| composition | activation energy of diffusion [eV], lab-measured |
|---|---|
| Fe (bcc, volume self-diffusion, for Fe) | 2.5 |
| Si (effective diffusivity, B-doped 5.4e18 cm-3, for O, 623 to 823 K) | 1.4 |
| KCl (for I, 803 to 973 K) | 2.2 |
| NiAl2O4 (spinel, for Fe) | 3.6 |
| Ge (for O, 1073 to 1173 K) | 2.1 |
| Fe (for Nb, 1210 to 1604 K) | 2.8 |
| Ag (for Ag) | 1.9 |
| InP (F-43m, zincblende, for Cu) | 0.69 |